Laboratory data

Experiment gives Li2ZnGe3O8 (cubic mixed spinel) a unit cell of a = 8.19 Å.
Experiments find that Bi2.2Sr2Ca0.8Cu2O8 (orthorhombic, unspecified oxygen excess delta) has a unit cell of a = 5.414 Å, b = 5.418 Å, c = 30.89 Å.
Experiments find that Ir3Si4 (powder, Rh3Si4 type) has a unit cell of b = 3.698 Å.
Experiments find that Ba8In16Ge30 (clathrate type I, 298 K) has a unit cell of a = 11.146 Å.